## Hg (tetragonal, low-temperature form obtained after applying pressure, 77 K)
Lab-measured results
unit cell: a = 3.995 Å, c = 2.825 Å

## NbBr3.04 (upper limit of Nb3Br8 homogeneity range)
Lab-measured results
unit cell: a = 7.258 Å, c = 12.94 Å

## CoBr2(H2O)2 (298 K)
Lab-measured results
unit cell: a = 7.63 Å, b = 8.77 Å, c = 3.765 Å

## Li0.34(H3O)0.66Ti2(B(PO4)4)(H2O) (tetragonal)
Lab-measured results
unit cell: a = 6.318 Å, c = 16.441 Å